Experimental results

According to lab measurements, C (graphite, in the basal plane, 1073 K) has a linear thermal expansion coefficient of 0.8 10⁻⁶/K.

According to lab measurements, ZrO2 (mean up to 1000 C, approximate) has a linear thermal expansion coefficient of 7.2 10⁻⁶/K.

In the laboratory, LiGaO2 (orthorhombic, along c) shows a linear thermal expansion coefficient of 7 10⁻⁶/K.

According to lab measurements, Zn (polycrystal, pure, soft, cast, 296 K) has a linear thermal expansion coefficient of 31.2 10⁻⁶/K.